Experimental results

Experiments find that In2O3 (Ia-3, C-type rare-earth sesquioxide, average over irregular six-fold coordination, for In-O) has a bond length of 2.18 Å. Experiments find that NH3B3H7 (P21/c, low-temperature form, for B-N, 193 K) has a bond length of 1.581 Å. Experiments find that Sb (R-3m, α, for Sb-Sb, 298 K) has a bond length of 2.908 Å. Experiment gives VC (NaCl type, for V-C) a bond length of 2.08 Å. Experiments find that Ce2(SO4)3(H2O)9 (P63/m, hexagonal, Ce(1) site, shortest Ce-O distance, for Ce-O) has a bond length of 2.593 Å. Experiment gives Mn0.25NbS2 (P63/m, Nb(2) site, shorter distance in distorted prism, for Nb-S) a bond length of 2.45 Å. Experiment gives BN (tetrahedral structure, zinc blende or wurtzite, for B-N) a bond length of 1.565 Å. Experiment gives Gd2SiO5 (RE Oxy A type, mean around non-silicate oxygen, 4-coordinated by Gd, for Gd-O) a bond length of 2.32 Å. Experiments find that Nb3Cl8 (mean within triangular cluster, for Nb-Nb) has a bond length of 2.81 Å. Experiments find that V (bcc, for V-V) has a bond length of 2.6 Å. Experiments find that CaC2 (tetragonal bicarbide, for C-C) has a bond length of 1.2 Å. Experiment gives Al2SiO5 (kyanite, tetrahedron mean, site Si1, for Si-O) a bond length of 1.636 Å. Experiment gives Gd2Ti2O7 (Fd-3m, pyrochlore, for Ti-O) a bond length of 1.951 Å. Experiments find that AlSb (deduced from lattice constant, for Al-Sb) has a bond length of 2.656 Å. Experiments find that NaAlO2 (R-3m, α-NaFeO2 type, high-pressure form, synthesised at 110 kbar and 900 C, for Na-O) has a bond length of 2.35 Å. Experiments find that IrP3 (Im-3, skutterudite, for Ir-P) has a bond length of 2.345 Å. Experiment gives Cd(Hg2)2Hg3O4(CrO4)2 (P-1, mean over CrO4 tetrahedron, for Cr-O) a bond length of 1.65 Å. Experiments find that KMg3AlSi3O10(OH)2 (phlogopite, for Mg-O) has a bond length of 2.06 Å. Experiments find that Gd36Fe64 (amorphous, sputtered, for Gd-Fe) has a bond length of 3.04 Å. Experiment gives KBi(CrO4)(Cr2O7)(H2O) (bridging Cr-O in Cr2O7 group, for Cr-O) a bond length of 1.782 Å. Experiment gives BiOF (P4/nmm, PbFCl type, four halogens in same layer, for Bi-F) a bond length of 2.75 Å. Experiments find that Ti (hcp, for Ti-Ti) has a bond length of 2.92 Å. Experiments find that NaSCN (Pnma, for S-C, 81 K) has a bond length of 1.647 Å. Experiment gives Ga0.26In0.74As0.58P0.42 (for Ga-As) a bond length of 2.47 Å.